Researchers measured AgBi3S5 (pavonite) and found that its unit cell is a = 13.35 Å, b = 4.03 Å, c = 16.34 Å.
When Nb0.6Ru0.4 (tetragonally distorted CsCl type) is measured, the unit cell is a = 3.13 Å, c = 3.26 Å.
When Cd2Zn(PO4)2 (graftonite) is measured, the unit cell is a = 9.06 Å, b = 11.86 Å, c = 6.19 Å.
Researchers measured CaMoO4 (I41/a, powder, scheelite, 303 K) and found that its unit cell is a = 5.23 Å, c = 11.43 Å.
Researchers measured Sn4Sb2Te7 (cubic, quenched metastable high-temperature phase) and found that its unit cell is a = 6.22 Å.
Researchers measured Si3N4 (β, hexagonal) and found that its unit cell is a = 7.61 Å, c = 2.91 Å.
When Cu2V2O7 (α (blossite)) is measured, the unit cell is a = 20.68 Å, b = 8.39 Å, c = 6.45 Å.
Researchers measured Fe3C (cementite (θ), 298 K) and found that its unit cell is a = 5.08 Å, b = 6.75 Å, c = 4.52 Å.
When ZnIn2S4 (P63mc, polytype IIb, 300 K) is measured, the unit cell is a = 3.85 Å, c = 24.68 Å.
When NiSeO3(H2O)2 (ahlfeldite) is measured, the unit cell is a = 6.44 Å, b = 8.75 Å, c = 7.52 Å.
Researchers measured Rb2(NpO2)2(SeO4)3(H2O)7 and found that its unit cell is a = 8.39 Å, b = 11.77 Å, c = 13.21 Å.
Researchers measured CdYb2S4 (Fd-3m, spinel) and found that its unit cell is a = 11.05 Å.